Measurements on NdTe yield a melting point of 2040 °C. Measurements on KF yield a melting point of 850 °C. By experiment, one obtains for Po (β, rhombohedral) a melting point of 254 °C. By experiment, one obtains for Co0.58Al0.42 (Pm-3m, B2) a melting point of 1620 °C. By experiment, one obtains for Pd0.473Cu0.527 (solidus temperature) a melting point of 1200 °C. By experiment, one obtains for PSBr3 (Pa-3) a melting point of 37 °C. Measurements on Ce2O3 (P-3m1, D5_2 type, trigonal) yield a melting point of 2210 °C. By experiment, one obtains for Gd2Si2O7 (incongruent, Ce-doped) a melting point of 1720 °C. By experiment, one obtains for Ag2S a melting point of 832 °C. Measurements on Pt0.552Rh0.448 (composition converted from wt%) yield a melting point of 1920 °C. By experiment, one obtains for ClF5 (solid) a melting point of -100 °C. By experiment, one obtains for FeF3 a melting point of 1030 °C.